{"formula": "NH4Cl (Pm-3m, CsCl type, at 10 MHz, 300 K)", "source": "experimental", "elastic constant C11 [GPa]": 38.15}
{"formula": "FeS2 (pyrite)", "source": "experimental", "elastic constant C11 [GPa]": 362}